By experiment, one obtains for LiFePO4 (Pnma, powder, olivine, 2p1/2, carbon-coated, 1.2577% Al impurity, for P) a core-level binding energy of 134.96 eV.

By experiment, one obtains for Sn (4p3/2, one-particle approximation not valid, for Sn) a core-level binding energy of 83.6 eV.

Measurements on La0.5Ca0.5MnO3 (2p1/2, Mn3+ component, for Mn) yield a core-level binding energy of 652.6 eV.

By experiment, one obtains for In (4d5/2, for In) a core-level binding energy of 16.4 eV.

Measurements on Pt (4s, for Pt) yield a core-level binding energy of 724 eV.

Measurements on Fe (3s, for Fe) yield a core-level binding energy of 91.6 eV.

By experiment, one obtains for Pr (3p1/2, for Pr) a core-level binding energy of 1337 eV.

Measurements on Si ((111) face, 2p, n-type, high surface sensitivity, electron accumulation layer at surface, for Si) yield a core-level binding energy of 99.72 eV.

By experiment, one obtains for Zn (3d5/2, for Zn) a core-level binding energy of 10 eV.

Measurements on Cs (N5, for Cs) yield a core-level binding energy of 77 eV.

Measurements on BN (monolayer, hexagonal, 1s, on sapphire, before O2 plasma treatment, for B) yield a core-level binding energy of 190.3 eV.

Measurements on LiNi0.5Mn0.5O2 (layered, 2p3/2, Ni3+, for Ni) yield a core-level binding energy of 856 eV.

By experiment, one obtains for Ta2O5 (4f5/2, for Ta) a core-level binding energy of 28.5 eV.

By experiment, one obtains for Ce (3d5/2, for Ce) a core-level binding energy of 884.2 eV.

Measurements on Ba (5p1/2, for Ba) yield a core-level binding energy of 17 eV.

By experiment, one obtains for As2O5 (3d, for As) a core-level binding energy of 46.2 eV.